Experimental results

Q: What band gap has been measured for AgCd2GaSe4 (approximate value, 77 K)?
A: 1.74 eV.

Q: What band gap has been measured for InAs (zincblende, 300 K)?
A: 0.35 eV.

Q: What band gap has been measured for InSe (ε and β, direct, approximate, at low temperature)?
A: 1.35 eV.

Q: What band gap has been measured for GaSb (F-43m, zincblende, direct, 0 K)?
A: 0.81 eV.

Q: What band gap has been measured for MoO3 (α, approximate, reported values vary from 2.7 to 3.2 eV)?
A: 3.0 eV.

Task: give the experimental result for Cd0.017Zn0.983O (film, pulsed laser deposited on sapphire).
Answer: band gap 3.18 eV

Q: What band gap has been measured for CuInSe2 (film, chalcopyrite, direct, evaporated film)?
A: 1.02 eV.

Q: What band gap has been measured for FeSi2 (Cmce, film, β, indirect, epitaxial film, optical absorption)?
A: 0.77 eV.

Task: give the experimental result for Si (100 K).
Answer: band gap 1.17 eV

Q: What band gap has been measured for CeO2?
A: 3.19 eV.

Q: What band gap has been measured for SiO2 (amorphous, film, chemical oxide film, EELS)?
A: 9.0 eV.

Task: give the experimental result for K2Hg3Sn2S8 (β, monoclinic).
Answer: band gap 2.5 eV

Q: What band gap has been measured for LiF?
A: 14.0 eV.

Task: give the experimental result for AlP (F-43m, zincblende, indirect, 298 K).
Answer: band gap 2.49 eV

Q: What band gap has been measured for InSb (rounded value)?
A: 0.2 eV.

Q: What band gap has been measured for Cu2S (chalcocite, orthorhombic, direct)?
A: 1.2 eV.